Reported measurements

Experiment gives Sb (trigonal) a melting point of 904 K. Experiment gives Rb (cubic) a melting point of 312 K. Experiments find that NaNO3 has a melting point of 580 K. Experiment gives Cd (γ) a melting point of 594 K.